Measured properties

Researchers measured Ag (polycrystal, for Ge, 913 to 1143 K) and found that its diffusion prefactor D0 is 0.084 cm²/s.
Researchers measured Co (for H, 1363 to 1689 K) and found that its diffusion prefactor D0 is 0.00249 cm²/s.
Researchers measured Cu0.39Zn0.61 (γ, chemical interdiffusion coefficient, for Zn, 648 to 923 K) and found that its diffusion prefactor D0 is 0.0171 cm²/s.
When Nb (α, for H, 223 to 573 K) is measured, the diffusion prefactor D0 is 0.00054 cm²/s.
Researchers measured LiF (for F, 853 to 1003 K) and found that its diffusion prefactor D0 is 0.8 cm²/s.
When Si (gallium-doped silicon powder source, for Ga, 1173 to 1323 K) is measured, the diffusion prefactor D0 is 60 cm²/s.
Researchers measured C (Fd-3m, diamond, 4He, natural carbonado, for He) and found that its diffusion prefactor D0 is 6.31e-14 cm²/s.
When Ag (for Ag) is measured, the diffusion prefactor D0 is 0.7 cm²/s.